{"formula": "(MnO)27(MgO)30(Fe2O3)43 (nominal oxide composition, along [100], 300 K)", "source": "experimental", "saturation magnetostriction [10⁻⁶]": -35}
{"formula": "Fe72Cr8P13C7 (amorphous, melt-quenched ribbon, 298 K)", "source": "experimental", "saturation magnetostriction [10⁻⁶]": 10}
{"formula": "Ni3Mn (disordered, along [100], 80 K)", "source": "experimental", "saturation magnetostriction [10⁻⁶]": -0.3}
{"formula": "NiFe2O4 (spinel)", "source": "experimental", "saturation magnetostriction [10⁻⁶]": -22}
{"formula": "Fe3O4 (Fd-3m, inverse spinel, along [111], 298 K)", "source": "experimental", "saturation magnetostriction [10⁻⁶]": 78}
{"formula": "Fe0.879Si0.121 (polycrystal, Fe-6.5 wt% Si, rapidly quenched)", "source": "experimental", "saturation magnetostriction [10⁻⁶]": 0.6}
{"formula": "Y3Fe4.81Al0.19O12 (garnet, along [111], 300 K)", "source": "experimental", "saturation magnetostriction [10⁻⁶]": -3.5}
{"formula": "Ni3Mn (disordered, along [111], 80 K)", "source": "experimental", "saturation magnetostriction [10⁻⁶]": -0.1}